Experimental results

Mg1.7Fe0.22SiH0.16O4 (Fd-3m, hydrous ringwoodite (γ)) was studied experimentally, and its elastic constant C11 equals 298 GPa.
SiO2 (quartz, constant electric field) was studied experimentally, and its elastic constant C11 equals 86.74 GPa.
As measured, Mg0.76Fe0.24O (ferropericlase) is found to have an elastic constant C11 of 266 GPa.
CaO (Fm-3m, NaCl type, adiabatic, 298 K) was studied experimentally, and its elastic constant C11 equals 223 GPa.
As measured, LiCsSO4 (orthorhombic, 298 K) is found to have an elastic constant C11 of 56.4 GPa.
As measured, RbMnF3 (298 K) is found to have an elastic constant C11 of 116.5 GPa.
SrTiO3 (cubic) was studied experimentally, and its elastic constant C11 equals 316 GPa.
As measured, NH4Al(SeO4)2(H2O)12 (alum) is found to have an elastic constant C11 of 23.84 GPa.